When La0.1Bi0.9MnO3 (film, perovskite) is measured, the Curie temperature is 95 K. When Yb3Fe5O12 is measured, the Curie temperature is 548 K. Researchers measured EuS (Fm-3m, rock-salt, undoped) and found that its Curie temperature is 16.5 K. Researchers measured GdMn2Ge2 (low-temperature ferromagnetic phase; antiferromagnetic above this) and found that its Curie temperature is 97 K. When Gd0.7Th0.3Al2 is measured, the Curie temperature is 50 K. When Nd0.7Sr0.3MnO3 is measured, the Curie temperature is 240 K. When (Pd0.75Ag0.25)0.99Fe0.01 is measured, the Curie temperature is 6.5 K. When CrTe0.75Sb0.25 (approximate) is measured, the Curie temperature is 290 K. When Co2MnSi is measured, the Curie temperature is 900 K. Researchers measured La0.7Ca0.3Mn0.9Zn0.1O3 and found that its Curie temperature is 70 K. When ErMn12 (I4/mmm, ThMn12 type, ordering of lanthanide moments only; Mn orders antiferromagnetically at higher temperature) is measured, the Curie temperature is 1.9 K. When URhSi (Pnma, powder, TiNiSi type) is measured, the Curie temperature is 9.5 K.